Experimental results

[experimental] Ba2NaNb5O15 (d31): second-harmonic coefficient = 13.1 pm/V
[experimental] RbTiOPO4 (orthorhombic, d15): second-harmonic coefficient = 2 pm/V
[experimental] BaB2O4 (at 532 nm, β, d22, absolute value): second-harmonic coefficient = 2.6 pm/V
[experimental] RbTiOAsO4 (mm2, d24, fundamental 1064 nm where available): second-harmonic coefficient = 3.9 pm/V
[experimental] Se (at 10600 nm, gray, d11): second-harmonic coefficient = 97 pm/V
[experimental] HIO3 (d14): second-harmonic coefficient = 4.5 pm/V
[experimental] Ag3SbS3 (d+, effective combination, not a single component): second-harmonic coefficient = 12 pm/V
[experimental] NH4H2PO4 (at 1060 nm, d36): second-harmonic coefficient = 0.528 pm/V
[experimental] KNbO3 (at 1064 nm, orthorhombic, class mm2, d32): second-harmonic coefficient = 11.34 pm/V
[experimental] GaP (at 1058 nm, cubic, class -43m, d14): second-harmonic coefficient = 71.8 pm/V
[experimental] GaSe (d22): second-harmonic coefficient = 54 pm/V
[experimental] BaTiO3 (d15, bulk, approximate): second-harmonic coefficient = 17 pm/V